Mg28Ge10O48 (Pbam, Mg(3)-O(9), for Mg-O) was studied experimentally, and its bond length equals 2.031 Å. Pr2Zr3(MoO4)9 (R-3c, average, second Mo-O polyhedron, for Mo-O) was studied experimentally, and its bond length equals 1.764 Å.